Values from experiment

Experiment gives GdScO3 (film, epitaxial film on SrRuO3/SrTiO3(100), 10 kHz to 1 MHz, along [110]) a static permittivity of 20.

Experiment gives MgTa2O6 (ceramic, 298 K) a static permittivity of 28.